Measured properties

formula & method & density [g/cm³] \\
\hline
Mn (α, 293 K) & experiment & 7.5 \\
CsBr (cubic) & experiment & 4.43 \\
Ta2N (hexagonal) & experiment & 15.81 \\
MgNH4PO4(H2O)6 (struvite, calculated from unit cell) & experiment & 1.706 \\
NaAlSi3O8 (low albite) & experiment & 2.63 \\
Fe2(SO4)3(H2O)10 (quenstedtite) & experiment & 2.147 \\
ZrSiO4 (metamict zircon, metamict, bulk density, 298 K) & experiment & 4.531 \\
Ti2GeC (H-phase, hexagonal) & experiment & 5.64 \\
Hg (solid, 194.15 K) & experiment & 14.29 \\
K3As (P63/mmc, hexagonal, calculated from crystal structure) & experiment & 2.14 \\
CaMoO4 (I41/a) & experiment & 4.35 \\
Mo2B5 & experiment & 7.45 \\
BaMg0.5U0.5O3 (perovskite, from unit-cell volume) & experiment & 7.14 \\
NaAl(SO4)2(H2O)6 (P21/c, tamarugite, calculated from unit cell) & experiment & 2.066 \\
Mg5(CO3)4(OH)2(H2O)4 (P21/c, hydromagnesite) & experiment & 2.25 \\
(Fe0.63Mg0.29Ca0.08)3Al2Si3O12 (Ia-3d, garnet) & experiment & 4.01 \\
Al2O3 (ceramic, 99.9% alumina, transparent grade) & experiment & 3.99 \\
Na3MgCl(CO3)2 (Fd-3, northupite) & experiment & 2.366 \\
Cd(NH4)2(SO4)2(H2O)6 (293 K) & experiment & 2.061 \\
TiSi2 (orthorhombic, X-ray density) & experiment & 4.13 \\
Ti3AlC2 (ceramic) & experiment & 4.24 \\
PuCl3 & experiment & 5.6 \\
Ni (Fm-3m, fcc, calculated from X-ray cell) & experiment & 8.91 \\
Ca5(PO4)3F (apatite, natural mineral, slightly impure) & experiment & 3.22 \\
P4S5 (298 K) & experiment & 2.17 \\
Mo (rounded value, 298 K) & experiment & 10.1 \\
Pb5Sb4S11 (boulangerite) & experiment & 6.23 \\
Mn3Al2(SiO4)3 (Ia-3d, spessartine, natural gem, specific gravity) & experiment & 4.16 \\
MnP & experiment & 5.71 \\
CuInSe2 (I-42d, chalcopyrite) & experiment & 5.74 \\
Ni & experiment & 8.81 \\
SiO2 (amorphous, film, CVD from SiH4 + O2 at 450 C, contains H, less dense) & experiment & 2.1 \\